| compound | standard entropy [J/(mol K)], lab-measured |
|---|---|
| BaS (cubic, 298 K) | 78.2 |
| TlBr | 123 |
| FeAsO4 (298 K) | 161.54 |
| HgI2 (α, tetragonal) | 184 |